Measured properties

By experiment, one obtains for Ga2O3 (C2/m, β, donor, Si concentration 1.3e17 cm-3, for Si) a defect level below the conduction band of 30 meV.